Measured properties

## BaCl2
Experimental results
heat of fusion: 16.7 kJ/mol

## Pb (Fm-3m, fcc)
Experimental results
heat of fusion: 4.78 kJ/mol